Laboratory data

As measured, CuCl2 is found to have a melting point of 633 °C. AsI3 was studied experimentally, and its melting point equals 140.9 °C. VSi2 (P6222, C40, congruent) was studied experimentally, and its melting point equals 1677 °C. Pu (ε) was studied experimentally, and its melting point equals 640 °C. (RbNO3)2Nd(NO3)3(H2O)4 was studied experimentally, and its melting point equals 47 °C. InAs (zincblende) was studied experimentally, and its melting point equals 943 °C. As measured, RbF is found to have a melting point of 780 °C. B2O3 (α, hexagonal) was studied experimentally, and its melting point equals 460 °C. CsF was studied experimentally, and its melting point equals 704.8 °C. S (β, monoclinic) was studied experimentally, and its melting point equals 119 °C. NaSbSe2 was studied experimentally, and its melting point equals 740 °C. CuInGeSe4 (incongruent) was studied experimentally, and its melting point equals 700 °C. TlCl was studied experimentally, and its melting point equals 435 °C. CuO was studied experimentally, and its melting point equals 1330 °C. Cu6Sn5 (η, incongruent) was studied experimentally, and its melting point equals 415 °C. LaAlO3 (perovskite) was studied experimentally, and its melting point equals 2110 °C.